Reported measurements

- Hf (5s, for Hf): core-level binding energy (lab-measured) 65 eV
- U (5s, for U): core-level binding energy (lab-measured) 324 eV
- Be (1s, relative to vacuum level, for Be): core-level binding energy (lab-measured) 115.6 eV
- CaSO4 (2p, whiskers, survey spectrum, for S): core-level binding energy (lab-measured) 169 eV
- NaH2PO2 (1s, for Na): core-level binding energy (lab-measured) 1071.1 eV
- BN (film, 1s, ion-beam-deposited film, boron-rich with minor carbide, for N): core-level binding energy (lab-measured) 397.9 eV
- YPtAl (Pnma, TiNiSi type, Al 2s, for Al): core-level binding energy (lab-measured) 116.7 eV
- Mo (3d3/2, for Mo): core-level binding energy (lab-measured) 230 eV
- C (film, graphene, C 1s, epitaxial graphene on 3C-SiC(111), for C): core-level binding energy (lab-measured) 284.7 eV
- WO3 (powder, monoclinic, 1s, lattice oxygen, for O): core-level binding energy (lab-measured) 530.7 eV
- (Al0.35Ga0.65)2O3 (film, 2p3/2, for Ga): core-level binding energy (lab-measured) 1118.3 eV
- Al(OH)3 (P21/c, gibbsite, Al 2p, for Al): core-level binding energy (lab-measured) 73 eV
- GeO2 (film, Ge 3d, thin surface oxide on Ge, for Ge): core-level binding energy (lab-measured) 32.5 eV
- K (3p, for K): core-level binding energy (lab-measured) 20 eV
- MoO3 (film, orthorhombic, 1s, one of two fitted components, C 1s at 285.0 eV, for O): core-level binding energy (lab-measured) 531 eV
- MnS (2p3/2; phase probably α, for Mn): core-level binding energy (lab-measured) 640.5 eV